composition	unit cell (experimental)
CdSe (F-43m, sphalerite, 298 K)	a = 6.05 Å
XeF4 (monoclinic)	c = 5.75 Å
KFeF3 (Pm-3m, powder, cubic perovskite, 298 K)	a = 4.12 Å
K2In2Sb3 (monoclinic)	c = 16.79 Å
Na2Si4O9 (ertixiite)	a = 5.97 Å
GdFeO3 (GdFeO3 type)	a = 5.35 Å, b = 5.62 Å, c = 7.67 Å
Ag3SbS3 (pyrargyrite)	a = 11.05 Å, c = 8.72 Å
CuSO4(H2O)	a = 5.17 Å, b = 5.04 Å, c = 7.58 Å
PbTeO3 (triclinic)	a = 7.02 Å, b = 10.62 Å, c = 11.96 Å
Mg3(PO4)2(H2O)8 (bobierrite)	b = 27.65 Å, c = 4.64 Å
Pb0.884Cd0.116Te (300 K)	a = 6.41 Å
CaAl3(PO4)(PO3OH)(OH)6 (crandallite, hexagonal axes)	c = 16.22 Å
U2N3 (Ia-3, Mn2O3 type)	a = 10.68 Å
ErMn2O5 (20 K)	a = 7.29 Å, b = 8.4 Å, c = 5.66 Å
Gd1.3Ce0.7Fe17 (R-3m, powder, rhombohedral Th2Zn17 type, 298 K)	a = 8.52 Å, c = 12.44 Å
LiHF2 (R-3m, CsCl2I type)	a = 3 Å, c = 13.19 Å
Cu0.9Si0.025Ge0.075 (α, fcc)	a = 3.64 Å
Sc5Si3 (P63/mcm, Mn5Si3 type, 298 K)	c = 5.81 Å
Na2Ca2(CO3)3 (shortite)	a = 7.11 Å, b = 10.99 Å, c = 4.99 Å
Cu3As (hP24)	a = 7.1 Å
SrTeO3 (monoclinic)	a = 28.34 Å, b = 5.94 Å, c = 28.66 Å
DyCl3(H2O)6 (298 K)	b = 6.49 Å
K4Pb6(PO4)4(SeO4)2 (hexagonal)	a = 9.84 Å, c = 7.34 Å
AgVF6 (powder, cubic CsCl type)	a = 9.52 Å